ZnS0.5Te0.5
Band gap: 2.36 eV

InGaZnO4
Band gap: 3.5 eV